Values from experiment

According to lab measurements, Sb (rhombohedral, 773 K) has a resistivity of 154 μΩ cm.